composition & method & piezoelectric coefficient d31 [pC/N] \\
\hline
PbZr0.52Ti0.48O3 (film, (111)-oriented film on substrate) & experiment & -33.9 \\
Ba0.94Pb0.06TiO3 (ceramic, poled) & experiment & -80.1 \\
(Pb0.94Sr0.06)(Ti0.47Zr0.53)O3 (ceramic, perovskite, poled, 298 K) & experiment & -123 \\
Pb(Zr0.52Ti0.48)O3 (ceramic, perovskite, poled, 298 K) & experiment & -93.5 \\
Na0.5K0.5NbO3 (ceramic, poled) & experiment & -32 \\
BaMgF4 & experiment & 2.5 \\
PbZr0.57Ti0.43O3 (ceramic, sintered in air, poled at 4 MV/m) & experiment & -49 \\
LiNbO3 (adiabatic, about 10 kHz, 293 K) & experiment & -0.86 \\
PbNb2O6 & experiment & -10 \\
BaTiO3 (ceramic, poled pure ceramic, density 5.85 g/cm3) & experiment & -94.7 \\
CdSe & experiment & -3.92 \\
PbTiO3 (ceramic, poled ceramic, 298 K) & experiment & -6.1 \\